Experiments find that Cu0.946Ni0.054 (alloy, composition converted from wt%, 100 K) has a resistivity of 6.19 μΩ cm.
Experiments find that Au (film, 2700 A film on quartz, annealed 5.4 h at 703 K, 300 K) has a resistivity of 3 μΩ cm.
Experiment gives Au (77 K) a resistivity of 0.5 μΩ cm.
Experiments find that Tb (ideal, residual resistivity subtracted, 80 K) has a resistivity of 27 μΩ cm.
Experiment gives TiB2 (ceramic, sintered) a resistivity of 30 μΩ cm.
Experiment gives MoB (α, tetragonal) a resistivity of 45 μΩ cm.
Experiments find that W2B5 (Mo2B5 type, hexagonal D8h, nominal formula, boron-deficient W2B5-x) has a resistivity of 19 μΩ cm.
Experiments find that TiC (fcc) has a resistivity of 105 μΩ cm.
Experiments find that Ga (along b, 273.15 K) has a resistivity of 7.16 μΩ cm.
Experiment gives Pd0.919Cu0.081 a resistivity of 21.6 μΩ cm.
Experiment gives Ru (hexagonal, 298 K) a resistivity of 7.6 μΩ cm.
Experiments find that Cu0.284Ni0.716 (30 wt% Cu, 300 K) has a resistivity of 42.34 μΩ cm.
Experiment gives V3Si (Pm-3n, A15, 300 K) a resistivity of 75 μΩ cm.
Experiment gives Cu (commercial-purity tough-pitch copper) a resistivity of 1.72 μΩ cm.
Experiment gives As (electrical conductivity, 298 K) a resistivity of 34.5 μΩ cm.
Experiment gives Tb (293 K) a resistivity of 107 μΩ cm.
Experiment gives Gd (P63/mmc, hcp, along c, 300 K) a resistivity of 118 μΩ cm.
Experiment gives Eu (Im-3m, bcc, 298 K) a resistivity of 90 μΩ cm.
Experiment gives Ni (ideal resistivity, 250 K) a resistivity of 5.4 μΩ cm.
Experiment gives W (bcc, pyrolytic deposit) a resistivity of 5.48 μΩ cm.
Experiments find that Ce (291 K) has a resistivity of 74 μΩ cm.
Experiment gives LaI2 (polycrystal, 298 K) a resistivity of 64 μΩ cm.
Experiment gives Pu (monoclinic) a resistivity of 141.4 μΩ cm.
Experiment gives Bi (rhombohedral, in the basal plane, 293 K) a resistivity of 109 μΩ cm.